For LaZn, the bandgap is zero. The bandgap of ZnSnP2 (chalcopyrite) is about 1.66 eV.